- Sn (polycrystal, general high-angle boundary, 496 K): grain-boundary energy (measured) 0.164 J/m²
- Si (high-angle boundary, 1473 K): grain-boundary energy (measured) 0.5 J/m²
- Fe (low-angle boundary, misorientation 2.13 deg): grain-boundary energy (measured) 0.227 J/m²
- Pd (polycrystal, random high-angle boundaries, area-averaged, enthalpic part, nanocrystalline sample): grain-boundary energy (measured) 0.8 J/m²